Reported measurements

## InAs (F-43m, zincblende, direct, Gamma point, 0 K)
Experimental results
band gap: 0.42 eV

## CuInS2 (approximate value)
Experimental results
band gap: 1.5 eV

## SiC (P63mc, 6H, indirect)
Experimental results
band gap: 2.8 eV

## SiC (α, 300 K)
Experimental results
band gap: 2.99 eV

## InSe (R3m, γ, direct, 300 K)
Experimental results
band gap: 1.26 eV

## InSb (zero magnetic field, for a sample cooled to about 18 K)
Experimental results
band gap: 0.23 eV

## In0.22Ga0.78As (film)
Experimental results
band gap: 1.1 eV

## ZnS (hexagonal, 298 K)
Experimental results
band gap: 3.91 eV